composition & method & unit cell \\
\hline
CaYb2O4 (CaFe2O4 type, Pnma setting) & experiment & a = 9.74 Å, b = 3.32 Å, c = 11.59 Å \\
LaGaO3 (orthorhombic) & experiment & a = 5.52 Å, b = 5.49 Å, c = 7.77 Å \\
UGeTe (tetragonal) & experiment & c = 17.6 Å \\
IrBr3 (AlCl3 type) & experiment & a = 6.3 Å, b = 10.98 Å, c = 6.34 Å \\